Laboratory data

Experiment gives Si (intrinsic, pure) a heat capacity of 19.5 J/(mol K).
Experiment gives NbC0.75 (disordered carbon vacancies, smoothed, 298.16 K) a heat capacity of 32.05 J/(mol K).
Experiments find that SiO2 (cristobalite, 298.15 K) has a heat capacity of 45.15 J/(mol K).
Experiments find that Ni (mean over 0 to 100 C, 273 to 373 K) has a heat capacity of 26.1 J/(mol K).
Experiment gives Fe (bcc, 293 K) a heat capacity of 25.8 J/(mol K).
Experiment gives La (298 K) a heat capacity of 27.86 J/(mol K).
Experiment gives Ti (α, 300 K) a heat capacity of 25.74 J/(mol K).
Experiment gives SnO2 (298 K) a heat capacity of 52.59 J/(mol K).